## Ge (approximate, warped band, light holes)
Experimental results
hole mass: 0.043 m_e

## Sn (α, zero-gap semiconductor, inverted bands, light holes)
Experimental results
hole mass: 0.058 m_e

## InAs (averaged hole mass)
Experimental results
hole mass: 0.4 m_e

## InSb (F-43m, zincblende, heavy hole, along [110], 4 to 77 K)
Experimental results
hole mass: 0.42 m_e

## InAs (average effective mass)
Experimental results
hole mass: 0.33 m_e

## Si (average of light-hole and heavy-hole masses)
Experimental results
hole mass: 0.39 m_e

## Bi2Se3 (R-3m, cyclotron mass, B perpendicular to c)
Experimental results
hole mass: 0.25 m_e

## Hg0.9Cd0.1Te (9.6e+18 carriers per cm³, p-type, heavy holes)
Experimental results
hole mass: 0.41 m_e

## Hg0.839Cd0.161Te (heavy holes)
Experimental results
hole mass: 0.28 m_e

## InSb (averaged hole mass)
Experimental results
hole mass: 0.4 m_e

## CuInSe2 (I-42d, chalcopyrite, 300 K)
Experimental results
hole mass: 0.71 m_e

## HgTe (along [110], 4.2 K)
Experimental results
hole mass: 0.41 m_e